Laboratory data

## SrI2 (298 K)
Lab-measured results
heat capacity: 82 J/(mol K)

## Se (298 K)
Lab-measured results
heat capacity: 25 J/(mol K)

## Si (mean over 0-100 C, 273 to 373 K)
Lab-measured results
heat capacity: 20 J/(mol K)

## Sb (298.15 K)
Lab-measured results
heat capacity: 26 J/(mol K)

## ZnO (P63mc, wurtzite, 300 K)
Lab-measured results
heat capacity: 43 J/(mol K)

## LiCl (Fm-3m, B1, 298.15 K)
Lab-measured results
heat capacity: 48 J/(mol K)

## Cu3As (domeykite)
Lab-measured results
heat capacity: 102 J/(mol K)

## V (273 K)
Lab-measured results
heat capacity: 26 J/(mol K)

## LuF3
Lab-measured results
heat capacity: 87 J/(mol K)

## Yb (298 K)
Lab-measured results
heat capacity: 25 J/(mol K)

## Zn (room temperature or 0-100 C mean)
Lab-measured results
heat capacity: 25 J/(mol K)

## Bi (300 K)
Lab-measured results
heat capacity: 25 J/(mol K)

## CrN (cubic)
Lab-measured results
heat capacity: 47 J/(mol K)

## Yb (Fm-3m, β, fcc, 298 K)
Lab-measured results
heat capacity: 27 J/(mol K)

## Cu (standard conditions)
Lab-measured results
heat capacity: 24 J/(mol K)

## V2O4 (298.15 K)
Lab-measured results
heat capacity: 112 J/(mol K)

## Ni (Fm-3m, fcc)
Lab-measured results
heat capacity: 26 J/(mol K)

## NiS
Lab-measured results
heat capacity: 49 J/(mol K)

## Sb (grey, mean over 0-100 C, 273 to 373 K)
Lab-measured results
heat capacity: 25 J/(mol K)